Q: What saturation magnetisation has been measured for TmFeO3 (orthoferrite (perovskite), weak net moment of canted antiferromagnet, 298 K)?
A: 0.0141 T.

Task: give the experimental result for Mn2Ga (298 K).
Answer: saturation magnetisation 0.59 T

Task: give the experimental result for FeCoNi (equiatomic alloy).
Answer: saturation magnetisation 1.315 T

Q: What saturation magnetisation has been measured for Fe0.562Ni0.438 (nominal 45 wt% Ni, annealed)?
A: 1.6 T.

Task: give the experimental result for Ni0.4Co0.6 (fcc).
Answer: saturation magnetisation 1.4 T

Q: What saturation magnetisation has been measured for Pr2Fe14B (300 K)?
A: 1.56 T.

Task: give the experimental result for MnBi (P63/mmc, NiAs type, 300 K).
Answer: saturation magnetisation 0.77 T

Q: What saturation magnetisation has been measured for Co (P63/mmc, hcp, 293 K)?
A: 1.79 T.

Task: give the experimental result for BaMn2Fe16O27 (P63/mmc, W-type, 293 K).
Answer: saturation magnetisation 0.39 T

Q: What saturation magnetisation has been measured for Y1Gd1Tm1Ga0.8Fe4.2O12 (Ia-3d, garnet)?
A: 0.022 T.

Task: give the experimental result for Fe2NiPt (film, L1_0, film on MgO, nominal 25 at.% Ni).
Answer: saturation magnetisation 1.66 T

Task: give the experimental result for Fe0.613Co0.387 (40 wt% Co, approximate value).
Answer: saturation magnetisation 2.4 T

Q: What saturation magnetisation has been measured for Fe3O4 (ceramic, 298 K)?
A: 0.61 T.

Q: What saturation magnetisation has been measured for Fe2O3 (γ (maghemite))?
A: 0.524 T.

Task: give the experimental result for Fe2O3 (R-3c, hematite, weak spontaneous magnetisation from spin canting, approximate).
Answer: saturation magnetisation 0.00314 T

Q: What saturation magnetisation has been measured for Ni0.771Fe0.229 (78 wt% Ni, 298 K)?
A: 1.08 T.